Laboratory data

In the laboratory, Zn2Fe3(AsO4)3(OH)4(H2O)10 (Cm, at 589 nm, mapimite, least principal value) shows a refractive index of 1.7. According to lab measurements, Ba0.39Sr0.61Nb2O6 (at 488 nm) has a refractive index of 2.3. According to lab measurements, Ag3AsS3 (at 1129 nm, proustite, in the basal plane) has a refractive index of 2.8. According to lab measurements, Ca2CrO4(IO3)2 (at 589 nm, dietzeite, greatest principal value) has a refractive index of 1.9. In the laboratory, BaSi2O5 (at 589 nm, middle principal value) shows a refractive index of 1.6. According to lab measurements, TiO2 (I41/amd, anatase, average index, visible light) has a refractive index of 2.5. In the laboratory, Ca5(SiO4)2CO3 (P21/c, at 589 nm, spurrite, greatest principal value) shows a refractive index of 1.7. According to lab measurements, K2PbCu(NO2)6 (at 589 nm) has a refractive index of 1.8. In the laboratory, BaMg(CO3)2 (R32, powder, at 589 nm, norsethite, second of two ordinary indices reported, in the basal plane) shows a refractive index of 1.7. According to lab measurements, Ti (at 633 nm) has a refractive index of 2.2. According to lab measurements, K2Na2Al4Si4O16(H2O)5 (C2, at 589 nm, amicite, greatest principal value) has a refractive index of 1.5. In the laboratory, Y3Al5O12 (Ia-3d, garnet, transparent region) shows a refractive index of 1.8.